Reported measurements

According to lab measurements, Zr (isothermal) has a bulk modulus of 104 GPa.